composition & method & unit cell \\
\hline
LaGa2 (P6/mmm, C32) & experiment & a = 4.32 Å, c = 4.427 Å \\
LiBF4 (orthorhombic) & experiment & a = 6.702 Å, b = 6.373 Å, c = 6.802 Å \\
CeSi & experiment & a = 8.302 Å, b = 3.962 Å, c = 5.964 Å \\
AuIn2 (Fm-3m, CaF2 type) & experiment & a = 6.51 Å \\
BaPbO3 (orthorhombic perovskite, Ibmm setting, 300 K) & experiment & b = 6.024 Å, c = 8.506 Å \\
Hf (P63/mmc, α, A3) & experiment & a = 3.198 Å, c = 5.061 Å \\
Hg4GeS6 (low-temperature, monoclinic) & experiment & c = 12.382 Å \\
Cu8GeSe6 (β, hexagonal) & experiment & c = 11.785 Å \\
Pb0.92Bi0.16S1.16 (PbS solid solution, quenched from 780 C) & experiment & a = 5.907 Å \\
Cu2S (chalcocite (low, orthorhombic)) & experiment & a = 11.92 Å, b = 27.33 Å, c = 13.44 Å \\
Y3Sc2Al3O12 (garnet, Nd,Cr-doped laser crystal) & experiment & a = 12.271 Å \\
AgZn3 (hexagonal) & experiment & a = 2.826 Å, c = 4.469 Å \\
MgO (powder, calcined from magnesium nitrate at 700 C) & experiment & a = 4.211 Å \\
K2NaBi(NO2)6 & experiment & a = 10.9 Å \\
Ag2BaGeSe4 (orthorhombic) & experiment & c = 8.253 Å \\
TiCr2 (P63/mmc, β, C14, MgZn2 type) & experiment & a = 4.931 Å, c = 7.961 Å \\
Ga (A11 (α-Ga type), axes set with c longest) & experiment & a = 4.52 Å, b = 4.526 Å, c = 7.663 Å \\
Pb3Sn4FeSb2S14 (cylindrite) & experiment & a = 11.73 Å, b = 5.79 Å, c = 5.8 Å \\
AlN (hexagonal) & experiment & a = 3.104 Å, c = 4.965 Å \\
Zn0.79Mg0.21Se (4H) & experiment & a = 4.041 Å, c = 13.214 Å \\
Cu3Pb(OH)(NO3)(SeO3)3(H2O)0.5 (triclinic) & experiment & a = 7.761 Å, b = 9.478 Å, c = 9.514 Å \\
ErAs (Fm-3m, NaCl type) & experiment & a = 5.74 Å \\
Mg2Si (β, cubic, precipitate phase in Al-Mg-Si alloys) & experiment & a = 6.39 Å \\
K2NaCrF6 (Fm-3m, elpasolite) & experiment & a = 8.275 Å \\